- NiO (for O): activation energy of diffusion (measured) 539 kJ/mol
- Si (for Sb): activation energy of diffusion (measured) 383 kJ/mol
- Fe0.8V0.2 (α, chemical diffusion, for V, 1223 to 1523 K): activation energy of diffusion (measured) 221.2 kJ/mol
- Zr0.98Sn0.02 (β, 2.6 wt% Sn, N solid solution range, for N, 1373 to 1803 K): activation energy of diffusion (measured) 129.4 kJ/mol
- Fe (Im-3m, polycrystal, α, ferromagnetic, for Sn, 973 to 1033 K): activation energy of diffusion (measured) 232.4 kJ/mol
- Zr (β, chemical diffusion, for H, 1143 to 1373 K): activation energy of diffusion (measured) 35.6 kJ/mol
- FeO (wustite, nonstoichiometric, H2O/H2 pressure ratio 0.86, for O, 973 to 1423 K): activation energy of diffusion (measured) 250.9 kJ/mol
- Al (polycrystal, for Al, 603 to 733 K): activation energy of diffusion (measured) 127.7 kJ/mol
- TiAl (P4/mmm, gamma, L1_0, for Ti, in the basal plane): activation energy of diffusion (measured) 311 kJ/mol
- Cu (chemical diffusion at 0 at.% Al, for Al, 985 to 1270 K): activation energy of diffusion (measured) 185.22 kJ/mol
- Zr (polycrystal, α, possible grain-boundary influence, for Rb, 1033 to 1136 K): activation energy of diffusion (measured) 255.4 kJ/mol
- Fe (δ, for H, 1667 to 1811 K): activation energy of diffusion (measured) 12.54 kJ/mol
- V (bcc, for H): activation energy of diffusion (measured) 5.6 kJ/mol
- Th (Fm-3m, α (fcc), for C): activation energy of diffusion (measured) 159 kJ/mol
- Fe (Fm-3m, fcc, for C): activation energy of diffusion (measured) 156.9 kJ/mol
- Pb (polycrystal, for Tl, 480 to 596 K): activation energy of diffusion (measured) 101.9 kJ/mol